Reported measurements

## Ga4Na (I4/mmm, Al4Ba type)
Experimental results
unit cell: a = 4.22 Å, c = 11.19 Å

## SiC (51R(1))
Experimental results
unit cell: a = 3.07 Å